composition	superconducting temperature (measured) [K]
Cu0.5C0.5Ba2Ca2Cu3O9 ((Cu,C)-1223, synthesised at high pressure)	67